Laboratory data

compound, source, unit cell
"ZnTe (F-43m, zincblende, 300 K)", experimental, a = 6.1 Å
"CuI (F-43m, sphalerite, 298 K)", experimental, a = 6.04 Å
"Xe (Fm-3m, fcc)", experimental, a = 6.25 Å
"CdI2 (P-3m1, CdI2 type)", experimental, "a = 4.2 Å, c = 6.84 Å"
SrCO3 (aragonite type), experimental, "a = 5.11 Å, b = 8.4 Å"
Ta2O5 (tantite), experimental, "a = 3.8 Å, b = 3.79 Å, c = 35.74 Å"
HoCoO3 (orthorhombic), experimental, "a = 5.16 Å, b = 5.43 Å, c = 7.4 Å"
"TiH1.71 (δ, fcc, cathodically formed hydride layer)", experimental, a = 4.42 Å
CoCl2(H2O)2, experimental, b = 8.54 Å
La(OH)2Cl (1s monoclinic), experimental, c = 6.9 Å
"Cu2S (high digenite, cubic)", experimental, a = 5.72 Å
"Au0.98In0.02 (powder, quenched solid solution, annealed powder, 287.6 K)", experimental, a = 4.08 Å
"NdNi2Sn2 (I4/mmm, CeAl2Ga2 type)", experimental, "a = 4.41 Å, c = 10.12 Å"
"CuGa0.5In0.5S2 (film, chalcopyrite, sphalerite subcell, spray-pyrolysed)", experimental, a = 5.5 Å
"Ti0.97Mo0.03 (P63/mmc, α′ martensite (hcp), after quenching and high-pressure soaking)", experimental, "a = 2.95 Å, c = 4.65 Å"
K2PbCu(NO2)6, experimental, a = 10.65 Å
"CeGeO4 (I41/a, scheelite type)", experimental, "a = 5.05 Å, c = 11.17 Å"
"ZrSiO4 (I41/a, scheelite type)", experimental, "a = 4.73 Å, c = 10.48 Å"
HoP5O14 (Pcmn setting), experimental, "a = 8.93 Å, b = 12.71 Å, c = 8.72 Å"
KCuFeS2, experimental, "a = 3.84 Å, c = 13.38 Å"
Ba2SiO4 (beta-K2SO4 type), experimental, "a = 5.76 Å, b = 10.17 Å, c = 7.56 Å"
"CsCaF3 (Pm-3m, cubic perovskite)", experimental, a = 4.52 Å
"PdTe2 (P-3m1, Cd(OH)2 (C6) type)", experimental, "a = 4.04 Å, c = 5.13 Å"
"Nd(OH)3 (P63/m, Y(OH)3 type)", experimental, "a = 6.42 Å, c = 3.74 Å"